Laboratory data

composition & method & thermal conductivity [W/(m K)] \\
\hline
Ru (293 K) & experiment & 117 \\
Li (bcc, 298 K) & experiment & 85 \\
Be (P63/mmc, hcp, 473 K) & experiment & 134 \\
BeO (P63mc, ceramic, wurtzite, 298 K) & experiment & 310 \\
HfN (1273 K) & experiment & 20.6 \\
Mg1.81Si0.63Sb0.37 (lattice part, 298 K) & experiment & 1.85 \\
AgSbTe2 (polycrystal, total, approximate, nearly constant with temperature, arc-melted nanostructured ingot, 300 to 760 K) & experiment & 0.4 \\
Bi2Te2.7Se0.3 (polycrystal, n-type, nominal composition, melt-grown, along freezing direction, approximate, in the basal plane, 298 K) & experiment & 1.4 \\
Cd (99.995%, annealed, 300 K) & experiment & 95 \\
SiC (ceramic, solid-state sintered with B4C additive, approximate typical value, 298 K) & experiment & 120 \\
Au (polycrystal, hammered, then long anneal at 380 C, 83 K) & experiment & 332 \\
SiO2 (α-quartz, along c) & experiment & 11.7 \\
Ag (298 K) & experiment & 400 \\
Te (undoped, 298 K) & experiment & 3 \\
Te (film, suspended 35 nm thick film, along chains, approximate, along c, 298 K) & experiment & 1.5 \\
Bi2Se3 (polycrystal, n-type, fiber core, 298 K) & experiment & 1.25 \\